Reported measurements

Experiment gives FeAsO4(H2O)0.75 a Curie-Weiss temperature of -128 K.
Experiment gives BaV10O15 a Curie-Weiss temperature of -1160 K.
Experiments find that Fe0.9355Sn0.0645 (bcc) has a Curie-Weiss temperature of 1080 K.
Experiment gives FeTiO3 a Curie-Weiss temperature of 17 K.
Experiment gives CeSi1.85 (I41/amd, α-ThSi2 type) a Curie-Weiss temperature of -110 K.
Experiments find that NiMnSb has a Curie-Weiss temperature of 910 K.
Experiment gives TlFeI3 (Pnma, orthorhombic) a Curie-Weiss temperature of -44 K.
Experiment gives LaNiO3 (perovskite, metallic, weakly temperature-dependent susceptibility) a Curie-Weiss temperature of -1780 K.
Experiment gives CeP a Curie-Weiss temperature of 12 K.
Experiments find that Nd0.85K0.15MnO3 (Pnma, ceramic) has a Curie-Weiss temperature of 134 K.
Experiment gives (Mo0.8Re0.2)0.99Fe0.01 (Im-3m, bcc) a Curie-Weiss temperature of -6 K.
Experiments find that CoSO4(H2O)7 has a Curie-Weiss temperature of -14 K.
Experiment gives La2Mn2O7 (monoclinic) a Curie-Weiss temperature of 159 K.
Experiments find that MnTe2 has a Curie-Weiss temperature of -528 K.
Experiment gives Eu (polycrystalline or average) a Curie-Weiss temperature of 100 K.
Experiments find that PrPdSn (Pnma, TiNiSi type) has a Curie-Weiss temperature of -2 K.
Experiment gives LaMnO3 (nonstoichiometric, 10.4% Mn4+, high-temperature phase) a Curie-Weiss temperature of 325 K.
Experiments find that Pd2MnIn (Fm-3m, cubic) has a Curie-Weiss temperature of -50 K.
Experiments find that TbMn6Sn6 has a Curie-Weiss temperature of 125 K.
Experiment gives NaO2 (II) a Curie-Weiss temperature of 33 K.
Experiments find that FeI2 (P-3m1, CdI2 type, along c) has a Curie-Weiss temperature of -22 K.
Experiments find that HoPt2 has a Curie-Weiss temperature of 2 K.
Experiment gives Fe4SiO5(OH)4 (cronstedtite) a Curie-Weiss temperature of 18 K.
Experiment gives CeIrSi3 (I4mm, BaNiSn3 type, along [001]) a Curie-Weiss temperature of -109 K.
Experiments find that CuCr2Se3.8Br0.2 has a Curie-Weiss temperature of 438 K.
Experiment gives TbFe5Al7 (I4/mmm, ThMn12 type) a Curie-Weiss temperature of 174 K.
Experiment gives Gd (along c) a Curie-Weiss temperature of 317 K.
Experiment gives PrNi2As2 (LT) a Curie-Weiss temperature of 3 K.
Experiments find that CoSO4 (Pnma, β) has a Curie-Weiss temperature of -24 K.
Experiments find that NdMn2 (P63/mmc, C14 Laves, Curie-Weiss fit with added temperature-independent term) has a Curie-Weiss temperature of 37 K.
Experiment gives GdP a Curie-Weiss temperature of -2 K.
Experiments find that CePtAl2 (Cmcm, polycrystal, MgCuAl2 type, fit above 100 K, possible preferred orientation) has a Curie-Weiss temperature of -5.2 K.